| compound | activation energy of diffusion [eV], measured |
|---|---|
| CsCl (Fm-3m, NaCl structure, for Xe, 743 to 923 K) | 0.87 |
| CdTe (for Te, 973 to 1173 K) | 1.38 |
| TiSi2 (for As, 823 to 1073 K) | 1.8 |
| Ag (dilute, for O, 685 to 1135 K) | 0.476 |
| Si (negative-defect term, proportional to n/ni, for Sb) | 4.08 |
| Fe (approximate value, pure iron, for Cu) | 3 |
| Ag (for Ag) | 1.9542 |
| SiO2 (amorphous, film, Ga2O3 vapour source, H2+H2O, for Ga, 1073 to 1173 K) | 2.46 |
| GaSb (self-diffusion, for Sb) | 3.45 |
| InP (rapid thermal processing, Zn3P2 film source, for Zn, 793 to 873 K) | 1.46 |
| NbH0.830 (β, for H, 163 to 193 K) | 0.21 |
| Fe (Im-3m, bcc, interstitial carbon in ferrite, for C) | 0.87164 |
| Si (interstitial mechanism term, dominant above 900 C, for Si) | 4.95 |
| Si (amorphous, film, a-Si:H, 15.4 at.% H, n-type, 1e-2 PH3/SiH4 in gas, for H) | 1.49 |
| ZnO (possibly enhanced by gamma radiation from tracer source, for Zn, 928 to 1643 K) | 3 |
| Si (combined data cover 1100-1400 C, for Si) | 5.13 |
| Pb (dilute, for Sn) | 1.06 |
| Si (neutral vacancy term, for P) | 3.66 |
| Ti (α, for C, 873 to 1073 K) | 1.3226 |
| ZrO2 (for O, 1073 to 1273 K) | 2.43 |
| Si (slow component, for Pm, 1003 to 1543 K) | 1.2 |
| Cr (Im-3m, bcc, for N) | 1.0538 |
| GaAs (for Co) | 2.32 |
| LiC6 (ordered phase below Tc, about 30% uncertainty, for Li, in the basal plane) | 1 |